{"formula": "Ti0.91Cr0.09 (β, partial diffusion coefficient, for Ti, 1258 K)", "source": "experimental", "diffusion coefficient [cm²/s]": 2.8e-09}
{"formula": "CoO (tracer diffusion, for Co, 1273 K)", "source": "experimental", "diffusion coefficient [cm²/s]": 2.6e-09}